## La (measured at about half the Debye temperature)
Measured results
Debye temperature: 142 K

## V0.93Fe0.07O2 (from heat capacity at 50-100 K, calorimetric)
Measured results
Debye temperature: 820 K

## NaCl (elastic)
Measured results
Debye temperature: 320 K

## Pd (Fm-3m, fcc, low-temperature limit, calorimetric, 0 K)
Measured results
Debye temperature: 274 K

## Rb (low temperature)
Measured results
Debye temperature: 56 K

## NaBrO3 (Hill average from single-crystal elastic constants, elastic, 300 K)
Measured results
Debye temperature: 300 K

## Ar (solid, high-temperature harmonic value, from entropy corrected to fixed volume, calorimetric)
Measured results
Debye temperature: 83 K

## Hg (solid, average value)
Measured results
Debye temperature: 90 K